According to lab measurements, WSi2 (I4/mmm, tetragonal, MoSi2 type, 298 to 1273 K) has a linear thermal expansion coefficient of 8.3 10⁻⁶/K.